compound & method & unit cell \\
\hline
ZnPr (Pm-3m, CsCl type) & experiment & a = 3.68 Å \\
CuAlGe4S10 (monoclinic, 150 K) & experiment & a = 6.8 Å, b = 37.63 Å, c = 6.88 Å \\
Sb2Te3 & experiment & a = 4.25 Å \\
FeSO4(H2O)4 (rozenite) & experiment & a = 5.97 Å, b = 13.64 Å, c = 7.98 Å \\
AgIn2 (I4/mcm, CuAl2 type) & experiment & a = 6.88 Å, c = 5.62 Å \\
Nb5Si3 (I4/mcm, β, W5Si3 type) & experiment & a = 10.03 Å, c = 5.07 Å \\
Sm6NiGe2S14 (hexagonal) & experiment & a = 9.96 Å \\
Mg7(SiO4)3F2 (humite, Pbnm setting) & experiment & a = 4.74 Å, b = 10.24 Å, c = 20.72 Å \\